Experimental results

compound	density (lab-measured) [g/cm³]
Ba8Ga16Si30 (Pm-3n, type-I clathrate)	4.34
KAlSi3O8 (orthoclase, specific gravity, rounded)	2.6
NiAsSe (Pa-3, jolliffeite, calculated from X-ray cell)	7.1
BaSiO3 (monoclinic)	4.4
FeTiH1.0 (298 K)	5.88
Ca2SiO4 (α'L)	3.14
ZrO2 (cubic)	6.27
Fe (293 K)	7.84